Laboratory data

Experiments find that SrO has a bulk modulus of 88 GPa.
Experiments find that Sm0.20Y0.80S (Fm-3m, polycrystal, NaCl type) has a bulk modulus of 80 GPa.
Experiments find that ZrC (Fm-3m, NaCl type) has a bulk modulus of 228 GPa.
Experiments find that CsBr (Pm-3m, B2 (CsCl-type)) has a bulk modulus of 16 GPa.
Experiments find that CaMoO4 (adiabatic, Hill average from single-crystal elastic constants, 293 K) has a bulk modulus of 82 GPa.
Experiments find that Al5SiO9.5 (Pbam, mullite, derived from single-crystal elastic constants, 298 K) has a bulk modulus of 169 GPa.
Experiments find that CuGaS2 (I-42d, chalcopyrite) has a bulk modulus of 97 GPa.
Experiment gives Fe (P63/mmc, hcp, equation-of-state fit extrapolated to zero pressure) a bulk modulus of 165 GPa.
Experiment gives MnTiO3 (perovskite (MnTiO3-III), high-pressure phase, extrapolated to zero pressure) a bulk modulus of 227 GPa.
Experiment gives Mg0.058Fe0.942O (Fm-3m, B1, isothermal, third-order Birch-Murnaghan fit, helium medium) a bulk modulus of 155 GPa.
Experiments find that Mg2SiO4 (olivine) has a bulk modulus of 128 GPa.
Experiments find that AlSb has a bulk modulus of 58 GPa.
Experiment gives Mg1.84Fe0.16SiO4 (olivine, adiabatic, 298 K) a bulk modulus of 127 GPa.
Experiment gives ZnF2 (P42/mnm, rutile, adiabatic, Hill average of single-crystal constants, 298 K) a bulk modulus of 111 GPa.
Experiments find that Cr2O3 (R-3c, eskolaite, isothermal, pressure derivative assumed 4) has a bulk modulus of 238 GPa.
Experiment gives KI (isothermal, 275 K) a bulk modulus of 12 GPa.
Experiments find that YBa2Cu3O6.93 (Birch equation fit to low-pressure data, with B'=28) has a bulk modulus of 115 GPa.
Experiments find that Co (Rydberg-Vinet fit, updated ruby pressure scale, 300 K) has a bulk modulus of 195 GPa.
Experiment gives Mg (140 K) a bulk modulus of 36 GPa.
Experiments find that Si (experimental reference value) has a bulk modulus of 99 GPa.
Experiments find that CsCl (Pm-3m, isothermal, zero pressure) has a bulk modulus of 18 GPa.
Experiments find that MgSiO3 (Pnma, bridgmanite, isothermal, K0' = 3.7) has a bulk modulus of 259 GPa.
Experiment gives Cu a bulk modulus of 136 GPa.
Experiments find that Be2B (adiabatic, 298 K) has a bulk modulus of 124 GPa.